- Dy (close packed hexagonal, 298 to 1273 K): linear thermal expansion coefficient (lab-measured) 12.3 10⁻⁶/K
- Y3Fe4Al1O12 (polycrystal, garnet, 623 K): linear thermal expansion coefficient (lab-measured) 11.1 10⁻⁶/K
- C (graphite, 1500 K): linear thermal expansion coefficient (lab-measured) 9.3 10⁻⁶/K
- C (polycrystal, pyrolytic graphite, perpendicular to deposition surface, along c, 293 to 473 K): linear thermal expansion coefficient (lab-measured) 25 10⁻⁶/K
- Zr0.869Ti0.126Hf0.005 (polycrystal, forged alloy, 89 K): linear thermal expansion coefficient (lab-measured) 2.72 10⁻⁶/K
- Th (303 to 373 K): linear thermal expansion coefficient (lab-measured) 11.5 10⁻⁶/K
- La0.9Sr0.1MnO3: linear thermal expansion coefficient (lab-measured) 12 10⁻⁶/K
- BP (F-43m, zincblende): linear thermal expansion coefficient (lab-measured) 3.65 10⁻⁶/K
- Mg (polycrystal, 98.5% purity, microwave sintered and extruded, 0.17% porosity): linear thermal expansion coefficient (lab-measured) 29 10⁻⁶/K
- PbTi0.48Zr0.52O3 (along 1, 300 K): linear thermal expansion coefficient (lab-measured) 1 10⁻⁶/K
- Sn (I41/amd, β (white tin), in the basal plane, 473 K): linear thermal expansion coefficient (lab-measured) 19.9 10⁻⁶/K
- Al2O3 (R-3c, sapphire, along a, 1073 K): linear thermal expansion coefficient (lab-measured) 7.5 10⁻⁶/K
- Pu (Fddd, γ, mean linear coefficient): linear thermal expansion coefficient (lab-measured) 34.7 10⁻⁶/K
- Y3Fe4.7Al0.3O12 (polycrystal, garnet, 623 K): linear thermal expansion coefficient (lab-measured) 10 10⁻⁶/K
- AlSb (polycrystal, provisional evaluated values, 350 K): linear thermal expansion coefficient (lab-measured) 4.5 10⁻⁶/K
- Cu (film, thin-film value used as simulation input): linear thermal expansion coefficient (lab-measured) 17.7 10⁻⁶/K
- YB6 (Pm-3m, CaB6 type): linear thermal expansion coefficient (lab-measured) 6.2 10⁻⁶/K
- Tc: linear thermal expansion coefficient (lab-measured) 8.06 10⁻⁶/K
- Ta (500 K): linear thermal expansion coefficient (lab-measured) 6.9 10⁻⁶/K
- Cu6Sn5 (298 to 373 K): linear thermal expansion coefficient (lab-measured) 20 10⁻⁶/K
- Ti (commercially pure, Grade 1, 293 to 1088 K): linear thermal expansion coefficient (lab-measured) 10.1 10⁻⁶/K
- BeO (mean linear, 273 to 1273 K): linear thermal expansion coefficient (lab-measured) 9 10⁻⁶/K
- ZnS (multispectral grade, 273 K): linear thermal expansion coefficient (lab-measured) 6.3 10⁻⁶/K
- Al2O3 (along a, 703 K): linear thermal expansion coefficient (lab-measured) 9.2 10⁻⁶/K